{"formula": "CaSnSiO5 (C2/c, malayaite, mean of 4 bonds, for Si-O)", "source": "measured", "bond length [Å]": 1.641}
{"formula": "Mg2SiO4 (Pnma, forsterite, Si-O(2), one bond, for Si-O)", "source": "measured", "bond length [Å]": 1.654}
{"formula": "BaS (for Ba-S)", "source": "measured", "bond length [Å]": 3.194}
{"formula": "Ca (hexagonal, to closest atom in basal plane, for Ca-Ca)", "source": "measured", "bond length [Å]": 3.98}
{"formula": "OsSb2 (Pnnm, marcasite/loellingite type, two of the six cation-anion bonds, for Os-Sb, 298 K)", "source": "measured", "bond length [Å]": 2.644}
{"formula": "Ti (P63/mmc, hcp, for Ti-Ti)", "source": "measured", "bond length [Å]": 2.93}
{"formula": "Fe4N (Pm-3m, γ', Fe(II) site, for Fe-N)", "source": "measured", "bond length [Å]": 1.9}
{"formula": "Al2SiO5 (P-1, kyanite, mean, octahedral Al3 site, for Al-O)", "source": "measured", "bond length [Å]": 1.918}
{"formula": "Zn(NH2)2 (for Zn-N)", "source": "measured", "bond length [Å]": 2.028}
{"formula": "TiCr2 (γ1, cubic low-temperature form, for Ti-Ti)", "source": "measured", "bond length [Å]": 3.01}
{"formula": "FeI2 (for Fe-I)", "source": "measured", "bond length [Å]": 2.88}
{"formula": "NH4PO2F2 (for P-O)", "source": "measured", "bond length [Å]": 1.457}
{"formula": "BaS2O3(H2O) (for Ba-S)", "source": "measured", "bond length [Å]": 3.355}
{"formula": "Ca2Mg5Si8O22(OH)2 (tremolite, mean, tetrahedral T2 site, for Si-O)", "source": "measured", "bond length [Å]": 1.632}
{"formula": "BaNa (for Ba-Na)", "source": "measured", "bond length [Å]": 4.27}
{"formula": "LiFePO4 (Pnma, olivine, to O(2) site, for P-O)", "source": "measured", "bond length [Å]": 1.538}
{"formula": "Cr(NH3)6FeF6 (for Fe-F)", "source": "measured", "bond length [Å]": 1.931}
{"formula": "Li2WO4 (R-3, phenakite type, mean of tetrahedron, for Li-O)", "source": "measured", "bond length [Å]": 1.96}
{"formula": "HgSO4(H2O) (shortest of several Hg-O distances, for Hg-O)", "source": "measured", "bond length [Å]": 2.17}
{"formula": "Pu31Rh20 (I4/mcm, average over sites, for Pu-Pu)", "source": "measured", "bond length [Å]": 3.55}
{"formula": "Na2Cr2O7 (P-1, β, terminal O, for Cr-O)", "source": "measured", "bond length [Å]": 1.61}
{"formula": "Pb (Fm-3m, fcc, stated as at the melting point, for Pb-Pb)", "source": "measured", "bond length [Å]": 3.5}
{"formula": "CaO (Fm-3m, NaCl type, for Ca-O)", "source": "measured", "bond length [Å]": 2.406}
{"formula": "FeSi2 (tP3, defect CsCl type, for Fe-Si)", "source": "measured", "bond length [Å]": 2.3}
{"formula": "NaSb (for Sb-Sb)", "source": "measured", "bond length [Å]": 2.86}
{"formula": "LiNH2 (I-4, tetragonal, for N-H)", "source": "measured", "bond length [Å]": 0.986}
{"formula": "TmN (Fm-3m, rocksalt, for Tm-N)", "source": "measured", "bond length [Å]": 2.4045}
{"formula": "AlMg3Pt2 (Fd-3m, ordered NiTi2 type, for Pt-Mg)", "source": "measured", "bond length [Å]": 2.714}
{"formula": "SiO2 (cristobalite, for Si-O)", "source": "measured", "bond length [Å]": 1.62}
{"formula": "I2O5 (I1-O1, terminal, for I-O)", "source": "measured", "bond length [Å]": 1.78}
{"formula": "Ni63Nb37 (amorphous, for Ni-Ni)", "source": "measured", "bond length [Å]": 2.5}
{"formula": "Al2Pt (antifluorite, for Al-Pt)", "source": "measured", "bond length [Å]": 2.56}